Experiments find that (ZrO2)0.97(Y2O3)0.03 (ceramic, tetragonal, load 100 N, TZP ceramic 1, 298 K) has a Vickers hardness of 13 GPa. Experiment gives La (as cast, 293 K) a Vickers hardness of 0.49 GPa.